Values from experiment

- La2O3 (film, hexagonal, annealed at 600 °C, optical absorption): optical gap (experimental) 5.2 eV